Laboratory data

Task: give the experimental result for Ir (at 3000 nm, polished, near-normal incidence).
Answer: reflectance 91.4 %

Task: give the experimental result for Cu (film, at 1000 nm, evaporated film).
Answer: reflectance 98.5 %

Task: give the experimental result for Cu3AsS4 (at 600 nm, enargite, minimum).
Answer: reflectance 26 %

Q: What reflectance has been measured for Rh (film, at 10000 nm, fresh vacuum-deposited surface)?
A: 96 %.

Task: give the experimental result for Cu2S (at 546 nm, chalcocite, orthorhombic, along c).
Answer: reflectance 33.2 %

Q: What reflectance has been measured for Pb4FeSb6S14 (at 546 nm, jamesonite, R1, minimum reflectance polarisation, in air)?
A: 36.4 %.

Task: give the experimental result for CuGaS2 (gallite, rounded value).
Answer: reflectance 22 %

Q: What reflectance has been measured for CaF2 (Fm-3m, fluorite, visible light)?
A: 3 %.

Q: What reflectance has been measured for CuSe (klockmannite, green light, polished section, along c)?
A: 30.5 %.

Task: give the experimental result for Ag3AuTe2 (at 580 nm, petzite).
Answer: reflectance 34.9 %

Q: What reflectance has been measured for Rh (at 1600 nm, specular, Heraeus data)?
A: 90.5 %.

Task: give the experimental result for Ni (at 200 nm).
Answer: reflectance 45 %

Q: What reflectance has been measured for Ag (film, at 600 nm, fresh vacuum-evaporated surface)?
A: 98.1 %.

Q: What reflectance has been measured for Al (at 5000 nm, polished)?
A: 98 %.

Q: What reflectance has been measured for Cu3AsS4 (at 588 nm, luzonite, natural mineral, As partly replaced by Sb, in the basal plane)?
A: 27.7 %.

Q: What reflectance has been measured for Au?
A: 74 %.

Task: give the experimental result for Si (at 413.3 nm, derived from measured dielectric function).
Answer: reflectance 46.1 %

Q: What reflectance has been measured for Cu3As (I-43d, at 700 nm, domeykite)?
A: 53.6 %.

Q: What reflectance has been measured for Sb2S3 (at 546 nm, stibnite, middle principal value)?
A: 40.9 %.

Task: give the experimental result for CuSe (at 589 nm, klockmannite, R'e, apparent extraordinary ray, may be oblique to c, along c).
Answer: reflectance 33.8 %

Task: give the experimental result for Al (film, at 800 nm).
Answer: reflectance 86.7 %

Task: give the experimental result for Ag2Te (at 540 nm, hessite, Rg, higher principal reflectance).
Answer: reflectance 40.7 %

Task: give the experimental result for Mo (at 1600 nm).
Answer: reflectance 74 %

Q: What reflectance has been measured for MnO (at 580 nm, manganosite)?
A: 13.9 %.